According to lab measurements, AgCl (in 1 torr Cl2, for Au, 533 to 713 K) has an activation energy of diffusion of 0.47 eV.
In the laboratory, UO2.002 (for O, 823 to 1073 K) shows an activation energy of diffusion of 2.75 eV.
In the laboratory, Ni (fcc, volume self-diffusion, for Ni) shows an activation energy of diffusion of 2.96 eV.
According to lab measurements, VH0.50 (β, bct metal lattice, for H, 320 to 390 K) has an activation energy of diffusion of 0.41 eV.